Measured properties

When Lu2O2Bi (I4/mmm, polycrystal, ThCr2Si2 type, excess oxygen incorporated using CaO) is measured, the unit cell is a = 3.806 Å, c = 13.063 Å.
Researchers measured MnB4 (monoclinic) and found that its unit cell is a = 5.503 Å, b = 5.367 Å, c = 2.949 Å.
When CsZnPrTe3 (orthorhombic, 153 K) is measured, the unit cell is a = 4.49 Å, b = 16.647 Å, c = 11.929 Å.
Researchers measured Cr3C2 (tongbaite) and found that its unit cell is a = 5.525 Å, b = 11.468 Å, c = 2.827 Å.